Experimental results

compound & method & unit cell \\
\hline
Tl2LiVF6 (R-3m, 12L elpasolite, Cs2NaCrF6 type, metastable high-pressure form) & experiment & a = 5.94 Å, c = 29.02 Å \\
Co2CrAl (Fm-3m, L2_1) & experiment & a = 5.735 Å \\
LaB4 (tetragonal MB4 type, 298 K) & experiment & a = 7.324 Å, c = 4.181 Å \\
FeB (orthorhombic) & experiment & a = 5.508 Å, b = 2.953 Å, c = 4.063 Å \\
NaMgF3 (orthorhombic perovskite (neighborite)) & experiment & a = 5.363 Å, b = 7.676 Å, c = 5.503 Å \\
PH4I (P4/nmm, tetragonal) & experiment & a = 6.35 Å, c = 4.63 Å \\
OsAsSe (arsenopyrite type, 298 K) & experiment & c = 6.19 Å \\
Ge2Sb2Te5 (Fm-3m, rock-salt, metastable cubic) & experiment & a = 6.02 Å \\
IrSbTe (pyrite type, ordered, 298 K) & experiment & a = 6.397 Å \\
Nb3O7F (orthorhombic) & experiment & a = 20.67 Å, b = 3.83 Å, c = 3.927 Å \\
AlPO4(H2O)2 (variscite, orthorhombic, axis setting with b shortest) & experiment & b = 8.562 Å \\
Ti2O3 (R-3c, α-Al2O3 type) & experiment & a = 5.15 Å, c = 13.61 Å \\
BaCa2Ho5Y5O18 (P63, M3Ln10O18 type) & experiment & a = 17.765 Å, c = 3.377 Å \\
Mg12Nd (I4/mmm, ThMn12 type) & experiment & a = 10.31 Å, c = 5.93 Å \\
Ba2TlTaO6 (ordered perovskite) & experiment & a = 8.42 Å \\
Gd2CoGa8 (P4/mmm, Ho2CoGa8 type) & experiment & a = 4.259 Å, c = 11.11 Å \\
Rb4Sn5P4Se20 (trigonal) & experiment & a = 7.616 Å, c = 18.69 Å \\
HfGa0.1Sb0.9 (cubic) & experiment & a = 5.575 Å \\
La0.95Dy0.05Mn0.95Zn0.05O3 (polycrystal, orthorhombic Pbnm) & experiment & a = 5.535 Å, b = 5.502 Å, c = 7.786 Å \\
Pt2U (orthorhombic) & experiment & a = 5.6 Å, b = 9.68 Å, c = 4.12 Å \\
P (black phosphorus, orthorhombic) & experiment & a = 4.374 Å, b = 3.313 Å, c = 10.473 Å \\
NH4ClO4 (NaCl type (radical centres), high-temperature form, above about 240 C) & experiment & a = 7.7 Å \\
LiIO3 & experiment & a = 5.481 Å \\
Si (in vacuum, extrapolated to zero C and O content, 295.65 K) & experiment & a = 5.431 Å \\
TaNb2HfZrTi (Im-3m, powder, bcc, ball-milled; same value for spark-plasma-sintered sample) & experiment & a = 3.37 Å \\
CeOSO4(H2O) & experiment & a = 11.983 Å, b = 8.267 Å, c = 4.332 Å \\
CaRuO3 (polycrystal, orthorhombic, 298 K) & experiment & a = 5.519 Å, b = 7.664 Å, c = 5.364 Å \\
CuFe2O4 (tetragonally distorted spinel) & experiment & a = 8.22 Å, c = 8.71 Å \\
BiVO4 (powder, monoclinic scheelite) & experiment & a = 5.192 Å, b = 5.095 Å, c = 11.664 Å \\
LuBe13 & experiment & a = 10.169 Å \\
MoSi2 (I4/mmm, tetragonal) & experiment & a = 3.204 Å, c = 7.844 Å \\
Cu0.6Ge0.3Cr1.4Se3 (tetragonal, 70 mol% Cr2Se3) & experiment & a = 12.041 Å \\